Experimental results

Task: give the experimental result for CdSe (P63mc, wurtzite, E1).
Answer: zone-centre LO phonon 212 cm⁻¹

Task: give the experimental result for InSb.
Answer: zone-centre LO phonon 197 cm⁻¹

Task: give the experimental result for CdS (E1, in the basal plane).
Answer: zone-centre LO phonon 305 cm⁻¹

Task: give the experimental result for InN (P63mc, wurtzite, A1).
Answer: zone-centre LO phonon 590 cm⁻¹